Laboratory data

## Sn3Bi2Se6 (cubic)
Experimental results
unit cell: a = 5.95 Å